Reported measurements

[experimental] Fe (2p3/2, nominal metallic iron position, for Fe): core-level binding energy = 706.7 eV
[experimental] BaTi0.96Fe0.04O3 (P4mm, ceramic, tetragonal perovskite, 3d5/2, lower-energy peak of doublet, for Ba): core-level binding energy = 779.24 eV
[experimental] TiB2 (film, hexagonal, 2p3/2, Ti-B bond, film containing 4.26 at.% Ni, C 1s at 284.8 eV, for Ti, 298 K): core-level binding energy = 454.51 eV
[experimental] GeS2 (amorphous, S 2p1/2, bridging sulfur, for S): core-level binding energy = 164 eV
[experimental] SiO2 (quartz, 2p, C 1s at 285.0 eV, under organosilane monolayer, for Si): core-level binding energy = 103.8 eV
[experimental] Tl (5d3/2, for Tl): core-level binding energy = 14.7 eV
[experimental] Bi2MoO6 (powder, 1s, lattice oxygen, for O): core-level binding energy = 529.8 eV
[experimental] In0.406Sn0.043O0.551 (film, 3d3/2, for In, 298 K): core-level binding energy = 452 eV
[experimental] W (5p1/2, for W): core-level binding energy = 45.3 eV
[experimental] MoO3 (powder, α, orthorhombic, 3d3/2, for Mo): core-level binding energy = 235.7 eV
[experimental] Ba0.9Mg0.1Mn0.7Cu0.3O3 (Cu 2p3/2, deconvoluted Cu(II) strong-interaction component, nominal composition, for Cu): core-level binding energy = 933.1 eV
[experimental] W (5p3/2, for W): core-level binding energy = 36.8 eV
[experimental] SnS2 (3d5/2, for Sn): core-level binding energy = 487 eV
[experimental] Al2Si2O5(OH)4 (powder, kaolinite, Si 2p, unresolved doublet, charge-corrected to background carbon C 1s, for Si): core-level binding energy = 102.7 eV
[experimental] Au (4f7/2, median of many spectrometers, for Au): core-level binding energy = 84 eV
[experimental] SrTiO3 (Pm-3m, polycrystal, cubic perovskite, O 1s, main fitted peak, before Ar+ etching, for O, 298 K): core-level binding energy = 529.27 eV
[experimental] Pd (3p3/2, approximate, relative to Fermi level, for Pd): core-level binding energy = 534 eV
[experimental] Pu (4f7/2, for Pu): core-level binding energy = 422.2 eV
[experimental] Se (2p1/2, for Se): core-level binding energy = 1476 eV
[experimental] Ag (3p3/2, relative to Fermi level, for Ag): core-level binding energy = 573.3 eV
[experimental] La0.8K0.2Cu0.05Mn0.95O3 (powder, La 3d5/2, for La): core-level binding energy = 834.4 eV
[experimental] Au (4d5/2, for Au): core-level binding energy = 334 eV
[experimental] Bi2MoO6 (powder, Mo 3d5/2, 0.8% Sm-doped, for Mo): core-level binding energy = 232.8 eV
[experimental] K3AsO4 (3d, for As): core-level binding energy = 45.2 eV